Laboratory data

composition	thermal conductivity (experimental) [W/(m K)]
Ag (298 K)	433
Ge0.5Si0.5 (296 K)	8.3
Be (grade I-70A)	194
InSb (298 K)	17.1
BeO (1273 K)	20.8
Lu3Al5O12 (Ia-3d, garnet)	8.3
Bi2Te3 (approximate, optimized thermoelectric material)	1.5
AlN (ceramic, packaging-grade ceramic)	170
CaF2 (crystal 1, 383 K)	7.1
TiO2 (P42/mnm, rutile, 600 K)	5
BN (ceramic, hexagonal, hot-pressed, density 2.0 g/cm3)	25.1
Bi2Te3 (total, p-type)	1.98
SiC (ceramic, pressureless sintered, at least 97 wt% SiC, density 3.1 g/cm3)	129.8
Th (173 K)	55.54
InP (cubic, 500 K)	32
LaB6 (cubic)	47.8